{"formula": "BaTi2O5 (floating-zone grown)", "source": "experimental", "ferroelectric Curie temperature [K]": 748}
{"formula": "H3OUO2PO4(H2O)3 (approximate; transition from superionic phase I to phase II, which appears ferroelectric)", "source": "experimental", "ferroelectric Curie temperature [K]": 270}
{"formula": "Cu3B7O13Cl (boracite, approximate, improper ferroelectric, on cooling)", "source": "experimental", "ferroelectric Curie temperature [K]": 363}
{"formula": "Ni3B7O13I (boracite, continuous transition, simultaneously magnetic and ferroelastic)", "source": "experimental", "ferroelectric Curie temperature [K]": 62}
{"formula": "Pb(Co0.3333Nb0.6667)0.67Ti0.33O3 (perovskite, morphotropic phase boundary composition)", "source": "experimental", "ferroelectric Curie temperature [K]": 523}
{"formula": "Cr2BeO4 (Pnma, polycrystal, spin-spiral induced ferroelectricity)", "source": "experimental", "ferroelectric Curie temperature [K]": 28}
{"formula": "SbSBr (vapor transport grown)", "source": "experimental", "ferroelectric Curie temperature [K]": 23}
{"formula": "SbSBr", "source": "experimental", "ferroelectric Curie temperature [K]": 22}
{"formula": "RbH2PO4 (approximate)", "source": "experimental", "ferroelectric Curie temperature [K]": 145}
{"formula": "LuFeO3 (P63cm, film, hexagonal, metastable film on YSZ(111))", "source": "experimental", "ferroelectric Curie temperature [K]": 1020}
{"formula": "BiMnO3 (ceramic, perovskite, approximate, from dielectric anomaly; ferroelectricity disputed)", "source": "experimental", "ferroelectric Curie temperature [K]": 760}
{"formula": "SbTaO4", "source": "experimental", "ferroelectric Curie temperature [K]": 668}
{"formula": "LiTaO3 (congruent-grown composition, not exactly stoichiometric)", "source": "experimental", "ferroelectric Curie temperature [K]": 890}
{"formula": "Bi5Ti3FeO15 (Aurivillius, m = 4, approximate)", "source": "experimental", "ferroelectric Curie temperature [K]": 1020}
{"formula": "KNbO3 (cubic-tetragonal transition)", "source": "experimental", "ferroelectric Curie temperature [K]": 708}
{"formula": "KTa0.94Nb0.06O3 (extrapolated from TO2 Raman intensity above transition; Nb content approximate (about 6%))", "source": "experimental", "ferroelectric Curie temperature [K]": 52}
{"formula": "Pb3MgNb2O9", "source": "experimental", "ferroelectric Curie temperature [K]": 265}
{"formula": "Ba2NaNb1.5Ta3.5O15 (tungsten bronze)", "source": "experimental", "ferroelectric Curie temperature [K]": 278}